Values from experiment

As measured, ErRh4B4 (approximate) is found to have a superconducting temperature of 9 K.
MgB2 (polycrystal, 1.4 wt% O in starting boron, synthesised in flowing Ar, 800 C) was studied experimentally, and its superconducting temperature equals 38.1 K.
As measured, RbCs2C60 (Fm-3m, fcc, cryolite structure) is found to have a superconducting temperature of 33 K.
NbC0.83 (ordered Nb6C5, ordered) was studied experimentally, and its superconducting temperature equals 8.3 K.
As measured, SnMo6S8 (Chevrel) is found to have a superconducting temperature of 14.2 K.
As measured, Zn (P63/mmc, hcp) is found to have a superconducting temperature of 0.88 K.
As measured, Rh0.24Sc0.76 (composition approximate) is found to have a superconducting temperature of 0.88 K.
Y3Pt4Ge13 (monoclinic low-temperature form) was studied experimentally, and its superconducting temperature equals 4.5 K.